Values from experiment

In the laboratory, Zn0.4Al2.4O4 (Fd-3m, ceramic, spinel, at microwave frequency) shows a static permittivity of 8.2.
In the laboratory, BeO (ceramic, at 1 MHz) shows a static permittivity of 6.9.
In the laboratory, MgO (100 Hz to 10 kHz, 298 K) shows a static permittivity of 9.65.
According to lab measurements, SrGa2O4 (ceramic, microwave frequency, sintered at 1275 C) has a static permittivity of 9.2.
According to lab measurements, (Pb0.85Nd0.10)(Ti0.99Mn0.01)O3 (ceramic, perovskite, poled, constant stress, along poling axis, 298 K) has a static permittivity of 252.
According to lab measurements, Na2HAsO4(H2O)12 (monoclinic, third principal value) has a static permittivity of 5.28.
According to lab measurements, AgCl (low frequency (e.g. 60 Hz or 1 kHz)) has a static permittivity of 11.14.
According to lab measurements, AgCl (Fm-3m) has a static permittivity of 11.1.
In the laboratory, BaTiO3 (P4mm, ceramic, tetragonal, at 1 kHz, submicron grains, 298 K) shows a static permittivity of 1306.
In the laboratory, Pb0.35Ca0.15La0.5Mg0.5Nb0.5O3 (ceramic, perovskite, microwave frequency, sintered at 1350 C) shows a static permittivity of 50.
According to lab measurements, Ba3.9Sm9.4Ti18O54 (ceramic, microwave frequency, hot-pressed) has a static permittivity of 84.
In the laboratory, LiNbO3 (trigonal 3m, along c) shows a static permittivity of 28.